Measured properties

As measured, Fe2O3 (2p3/2, for Fe) is found to have a core-level binding energy of 712 eV.
As measured, Ge (3d3/2, from valence band top, for Ge) is found to have a core-level binding energy of 29.8 eV.
Tb4O7 (Tb(IV) 4f, ionization energy from vacuum level, for Tb) was studied experimentally, and its core-level binding energy equals 27 eV.
Fe (2p3/2, relative to vacuum level (work function added), for Fe) was studied experimentally, and its core-level binding energy equals 712.05 eV.
As measured, LaOCl (3d5/2, for La) is found to have a core-level binding energy of 837.4 eV.
AlF3(H2O)3 (F 1s, for F) was studied experimentally, and its core-level binding energy equals 686.5 eV.
Cu2ZnSnS4 (film, 3d3/2, SILAR film, for Sn) was studied experimentally, and its core-level binding energy equals 495.21 eV.
As measured, YBa2Cu3O7 (ceramic, orthorhombic, 2s, relative to Fermi level, oxygen content 7-δ, for O, 298 K) is found to have a core-level binding energy of 20 eV.
As measured, PbI2 (film, Pb 4f7/2, film on nanocrystalline NiO, for Pb) is found to have a core-level binding energy of 138.2 eV.
As measured, La0.5Ca0.5MnO3 (2p3/2, Mn3+ component, for Mn) is found to have a core-level binding energy of 641.1 eV.
As measured, Cd (3d5/2, for Cd, 300 K) is found to have a core-level binding energy of 404.9 eV.
As measured, Ni (2p3/2, for Ni) is found to have a core-level binding energy of 852.3 eV.
As measured, Sb (4d, unsplit, for Sb) is found to have a core-level binding energy of 32 eV.
Fe (2p, for Fe) was studied experimentally, and its core-level binding energy equals 707 eV.
As measured, In2O3 (3d5/2, typical value, for In) is found to have a core-level binding energy of 444.5 eV.
YBa2Cu3O7 (powder, 2p3/2, surface contaminated, for Cu) was studied experimentally, and its core-level binding energy equals 932.9 eV.
KIO4 (3d5/2, for I) was studied experimentally, and its core-level binding energy equals 624.1 eV.
CaF2 (1s, for F) was studied experimentally, and its core-level binding energy equals 684.8 eV.
Bi2MoO6 (powder, orthorhombic, 4f7/2, Bi3+, oxygen-deficient sample, C 1s at 284.8 eV, for Bi) was studied experimentally, and its core-level binding energy equals 159.08 eV.
As measured, BiOCl (P4/nmm, powder, tetragonal, 2p1/2, for Cl) is found to have a core-level binding energy of 199.93 eV.
As measured, BaTi0.96Fe0.04O3 (P4mm, ceramic, tetragonal perovskite, 3d, higher-energy peak of doublet, for Ba) is found to have a core-level binding energy of 794.54 eV.
GeO2 (3d5/2, C 1s set at 284.9 eV, for Ge) was studied experimentally, and its core-level binding energy equals 32.7 eV.
V (V 2p3/2, for V) was studied experimentally, and its core-level binding energy equals 512.4 eV.
LaB6 (4p3/2, relative to Fermi level, for La) was studied experimentally, and its core-level binding energy equals 198 eV.